Measured properties

According to lab measurements, Sn (Fd-3m, α, 90 K) has a zone-centre LO phonon of 6 THz. According to lab measurements, Ge (Fd-3m, diamond) has a zone-centre LO phonon of 9.12 THz. In the laboratory, Sn (α (diamond type)) shows a zone-centre LO phonon of 6 THz. In the laboratory, GaSb (cubic) shows a zone-centre LO phonon of 7.19 THz. According to lab measurements, GaAs (298 K) has a zone-centre LO phonon of 8.8 THz. In the laboratory, Sn (Fd-3m, α (gray tin), TO and LO degenerate at zone centre, 90 K) shows a zone-centre LO phonon of 6 THz. According to lab measurements, AlSb (cubic) has a zone-centre LO phonon of 10.19 THz. In the laboratory, Si (cubic) shows a zone-centre LO phonon of 15.7 THz.